Reported measurements

Experiment gives Al (Fm-3m, fcc, in tension) a Young's modulus of 68.9 GPa.
Experiment gives SiC (ceramic, HIPed, B and C sintering additives, 298 K) a Young's modulus of 420 GPa.
Experiments find that Si3N4 (ceramic, sintered reaction-bonded, average of commercial grades) has a Young's modulus of 297 GPa.
Experiment gives CeIrIn5 (tetragonal, derived from measured stiffnesses, along c, 295 K) a Young's modulus of 109 GPa.
Experiment gives Au (polycrystal, 99.99% pure) a Young's modulus of 74.4 GPa.
Experiments find that Bi2Te3 (film, deposited at 300 C, crystallite size 63 nm) has a Young's modulus of 62.5 GPa.
Experiments find that Si (film, polycrystalline film, 296 K) has a Young's modulus of 160 GPa.
Experiments find that U (wrought, annealed, 298 K) has a Young's modulus of 207 GPa.